- YBa2(Cu0.95Fe0.05)3O7 (powder, doublet B; similar for all Fe and oxygen contents, oxygen content nominal, for Fe): quadrupole splitting (lab-measured) 1.1 mm/s
- Co9S8 (crystalline bulk, for Co): quadrupole splitting (lab-measured) 0.26 mm/s